- Fe2O3 (R-3c, haematite, below Morin temperature of about 265 K; weakly ferromagnetic above): magnetic order (measured) antiferromagnetic
- MnSc2S4 (Fd-3m, spinel): magnetic order (measured) antiferromagnetic
- Fe4N (ordered face-centred): magnetic order (measured) ferromagnetic
- Cr2Se3 (rhombohedral, NiAs-based with ordered Cr vacancies): magnetic order (measured) antiferromagnetic